formula & method & melting point [°C] \\
\hline
TlF & experiment & 322 \\